Reported measurements

formula	Young's modulus (measured) [GPa]
W2C (hexagonal)	428
Fe (298 K)	203.1